Values from experiment

Mg2SiO4 (ceramic, microwave frequency) by measurement -> static permittivity 6.79
BeO (ceramic, at MHz frequency, ceramic of density 2.80) by measurement -> static permittivity 6.5